Reported measurements

As measured, SiC (P63mc, 6H, transverse) is found to have an electron mass of 0.48 m_e. As measured, Ga0.29In0.71Sb (polycrystal, 300 K) is found to have an electron mass of 0.018 m_e.